As measured, ZnS (ceramic, at 900 nm, optical ceramic grade KO-2, 293 K) is found to have a refractive index of 2.2987.
As measured, CaMg0.91Fe0.09Si2O6 (C2/c, at 589 nm, diopside, minor Al2O3, Fe2O3 and excess MgSiO3/FeSiO3 neglected in composition; averaged over similar samples, middle principal value) is found to have a refractive index of 1.678.
As measured, PbF2 (at 300 nm) is found to have a refractive index of 1.9366.
As measured, ZrS2 (in the basal plane) is found to have a refractive index of 3.14.
Zn3(PO4)2(H2O)4 (at 589 nm, alpha hopeite, single index listed) was studied experimentally, and its refractive index equals 1.591.
As measured, GaSe (at 1060 nm, in the basal plane) is found to have a refractive index of 2.8768.
Pb2SnO4 (at 589 nm, lead-tin yellow type I) was studied experimentally, and its refractive index equals 2.29.
GaAs (at 14000 nm) was studied experimentally, and its refractive index equals 3.251.
As measured, K3MoOS3Cl (at 660 nm, orthorhombic, least principal value) is found to have a refractive index of 1.875.
As measured, Zn (at 545 nm, along c) is found to have a refractive index of 0.7737.
As measured, KMg3AlSi3O10F2 (Cm, at 589 nm, fluorphlogopite, greatest principal value) is found to have a refractive index of 1.549.
Zn2SiO4 (at 589 nm, willemite, in the basal plane) was studied experimentally, and its refractive index equals 1.691.
As measured, TlCl is found to have a refractive index of 2.22.
As measured, Al (film, at 220 nm, evaporated) is found to have a refractive index of 0.14.
MgTi2O5 (at 589 nm, middle principal value) was studied experimentally, and its refractive index equals 2.19.
As measured, GaSb (at 1000 nm) is found to have a refractive index of 4.12.
SrSO4 (at 589 nm, celestine, least principal value, 221 K) was studied experimentally, and its refractive index equals 1.6225.
Al2O3 (at 700 nm, ruby, Cr-doped (ruby), along c) was studied experimentally, and its refractive index equals 1.7555.
As measured, TiO2 (Pbca, at 589 nm, brookite, middle principal value) is found to have a refractive index of 2.586.
SrSO4 (at 589 nm, celestite, single listed index) was studied experimentally, and its refractive index equals 1.62.
As measured, As2S3 (amorphous, film, at 1240 nm, evaporated then light-exposed, 2.36 um film) is found to have a refractive index of 2.415.
Si (300 K) was studied experimentally, and its refractive index equals 3.4.
SiO2 (C2/c, at 589 nm, coesite, mean over directions) was studied experimentally, and its refractive index equals 1.59.
As measured, CaWO4 (at 589 nm, greatest principal value) is found to have a refractive index of 1.9365.
As measured, Ca10(PO4)6(OH)2 (at 589 nm, hydroxyapatite, natural crystal, minor F and Cl, in the basal plane) is found to have a refractive index of 1.651.
As measured, SiO2 (film, at 550 nm) is found to have a refractive index of 1.45.
As measured, TiO2 (I41/amd, at 589 nm, anatase (octahedrite), along c, 298 K) is found to have a refractive index of 2.493.
As measured, Sb2O3 (at 589 nm, senarmontite) is found to have a refractive index of 2.087.
YbF3 (film, at 10000 nm, electron-beam evaporated) was studied experimentally, and its refractive index equals 1.48.
Ge (amorphous, film, before annealing, approximate, low-energy (long-wavelength) limit) was studied experimentally, and its refractive index equals 4.4.
NaCl (at 5000 nm) was studied experimentally, and its refractive index equals 1.519.
As measured, Ca(OCl)2 (at 589 nm, middle principal value) is found to have a refractive index of 1.55.